Ni (from measurements near half the Debye temperature) was studied experimentally, and its Debye temperature equals 440 K.